When Pu (Im-3m, ε, bcc, for Pu-Pu, 749 K) is measured, the bond length is 3.1 Å.